Measured properties

(XeF)(RuF6) (shorter of two unequal bonds, for Xe-F) by measurement -> bond length 1.87 Å
Lu3Ga5O12 (Ia-3d, garnet, dodecahedral site, shorter of two distances, for Lu-O) by measurement -> bond length 2.303 Å
FeS2 (Pnnm, marcasite, four of the six metal-anion distances, for Fe-S) by measurement -> bond length 2.23 Å
BeY2O4 (Be in coplanar 3-coordination, for Be-O) by measurement -> bond length 1.55 Å
CuF2 (monoclinic distorted rutile, two long bonds, for Cu-F) by measurement -> bond length 2.27 Å
K2SnO3 (Pnma, shortest of several K-O distances, for K-O) by measurement -> bond length 2.65 Å
K3W2Cl9 (P63/m, for W-W) by measurement -> bond length 2.409 Å
PbTiO3 (P4mm, tetragonal, short Pb-O2 bond, for Pb-O) by measurement -> bond length 2.51 Å
(As2O)(SO4)2 (As-O-As bridge, average, for As-O) by measurement -> bond length 1.75 Å
LiN3 (C2/m, for N-N) by measurement -> bond length 1.162 Å
HfSe3 (P21/m, ZrSe3 type, variant B, intrachain chalcogen pair, for Se-Se) by measurement -> bond length 2.333 Å
NaF (six-coordinate structure, for Na-F) by measurement -> bond length 2.32 Å
Al4.5Si1.5O9.75 (Pbam, 3/2-mullite, tetrahedral T-O2, mixed Al/Si site, average structure, for (Al,Si)-O) by measurement -> bond length 1.725 Å
SbF3 (three short bonds, for Sb-F) by measurement -> bond length 1.92 Å
KSi (for Si-Si) by measurement -> bond length 2.43 Å
Na2Pt(CN)4(H2O)3 (P-1, shortest of four intra-chain Pt-Pt stacking distances, for Pt-Pt) by measurement -> bond length 3.651 Å
CsCuCl3 (shorter of two bond lengths in Jahn-Teller distorted coordination, for Cu-Cl) by measurement -> bond length 2.28 Å
CuO (tenorite, longer pair in CuO4 square plane, for Cu-O) by measurement -> bond length 1.9477 Å
ZnSe (zincblende, for Zn-Se) by measurement -> bond length 2.46 Å
Ti5O9 (P-1, triclinic, mean of Ti(6) octahedron, for Ti-O, 298 K) by measurement -> bond length 2.006 Å
La2NiO4 (I4/mmm, tetragonal K2NiF4 type, equatorial bond, for Ni-O, in the basal plane) by measurement -> bond length 1.93 Å
ScBO3 (R-3c, calcite type, for B-O, 298 K) by measurement -> bond length 1.35 Å
HoAgSn (P63mc, GaGeLi type, for Ho-Ag) by measurement -> bond length 3.259 Å
RbPO3 (mean of 7 distances, for Rb-O) by measurement -> bond length 2.99 Å